Laboratory data

formula & method & density [g/cm³] \\
\hline
Cu2ZnSnS4 (I-42m, powder, kesterite, X-ray density) & experiment & 4.567 \\
KAu(NO3)4 (P21/c) & experiment & 2.97 \\
PbPtF6 (R-3m, powder, BaGeF6 type) & experiment & 7.98 \\
Al2TiO5 (Cmcm, pseudobrookite) & experiment & 3.702 \\
CrK(SO4)2(H2O)12 (298 K) & experiment & 1.83 \\
RuPAs (Pnnm, loellingite, 298 K) & experiment & 7.41 \\
FeWO4 (monoclinic, 298 K) & experiment & 7.51 \\
HgS (β (black)) & experiment & 7.7 \\
RbSr2Br5 (Eu-doped) & experiment & 4.18 \\
CaAl2Si2O8 (feldspar) & experiment & 2.762 \\
MnCO3 (R-3c, rhodochrosite, mineral, specific gravity) & experiment & 3.7 \\
TiO2 (C2/m, TiO2(B)) & experiment & 3.64 \\
CaCO3 (aragonite) & experiment & 2.931 \\
CdYb2Se4 (Fd-3m, spinel) & experiment & 6.6 \\
ZrB2 (ceramic, hot-pressed) & experiment & 6.17 \\
HgO (montroydite, 298 K) & experiment & 11.211 \\
CsAlSi2O6 (pollucite, natural mineral, specific gravity) & experiment & 2.9 \\
CuLu3.33Pb1.5Se7 (monoclinic, calculated from X-ray cell) & experiment & 7.683 \\
Cd (initial density of shock-wave samples) & experiment & 8.64 \\
CrN (Fm-3m, B1) & experiment & 6.1 \\
K2UO2(SO4)2(H2O)2 (monoclinic, 292 K) & experiment & 3.363 \\
Y0.4Si10Al2O0.8N15.2 (P31c, α'-sialon (α-Si3N4 type), observed density) & experiment & 3.23 \\
PbO2 (tetragonal) & experiment & 9.37 \\
Mg(OH)2 (P-3m1, brucite) & experiment & 2.39 \\
IF5 (77.15 K) & experiment & 3.961 \\
NiS (millerite, given as specific gravity) & experiment & 5.5 \\
CdCl2 (298 K) & experiment & 4 \\
Ba(Er0.5Pa0.5)O3 (perovskite-type) & experiment & 7.711 \\
FeCO3 (siderite) & experiment & 4 \\
Na6Mg(SO4)4 (vanthoffite) & experiment & 2.694 \\
CrS (C2/c, monoclinic) & experiment & 4.14 \\
S (α, 273 K) & experiment & 2.0477 \\